formula, source, resistivity [μΩ cm]
Fe0.808Ni0.192 (273 K), measured, 30.1
"Cu (electrolytic (ETP) copper, typical value, 298 K)", measured, 1.7
Nb0.99Re0.01, measured, 17
Pt0.746Cu0.254 (disordered solid solution), measured, 65
"Zr (compact ductile metal, 673 K)", measured, 107
Nb3Sn (78 K), measured, 29
Ce (303 K), measured, 74.8
Re (293 K), measured, 19.14
"Li (cubic, purest metal, from measured resistivity-temperature coefficient product, 273 K)", measured, 8.5
"Mo (residual resistivity subtracted, 295 K)", measured, 5.3
"La (heading says room temperature, text says near 0 C)", measured, 57.6
"Mn (polycrystal, γ, tetragonal, 273 K)", measured, 39
Fe (alpha), measured, 9.71
"Mg (conductivity, 293 K)", measured, 4.55
"In (electrodeposit, 295 K)", measured, 8.8
"Pu (monoclinic, 298 K)", measured, 150
Co (273 K), measured, 5.99
"Re (hcp, in the basal plane, 1200 K)", measured, 78.9
Ni (368 K), measured, 11.1
"Sc (polycrystal, 1473.2 K)", measured, 198
"Al69.7Ni20.3Co10 (decagonal quasicrystal, along c, 298 K)", measured, 40
"Cu (Fm-3m, fcc, 293 K)", measured, 1.68
"Fe0.51Co0.49 (50% Co, taken as weight percent)", measured, 7
"Mn (polycrystal, 500 K)", measured, 149
Au0.0054Pd0.9946 (100 K), measured, 3.01
Cu0.8701Pd0.1299 (400 K), measured, 12.87
In (293 K), measured, 8.8
"K (electrical conductivity, 273 K)", measured, 6.13
"Bi (trigonal, in the basal plane, 298 K)", measured, 109.2
"Al68.5Pd22.9Re8.6 (icosahedral quasicrystal, 298 K)", measured, 9090
Al0.9448Mg0.0552 (273 K), measured, 5.05
Pt, measured, 10.52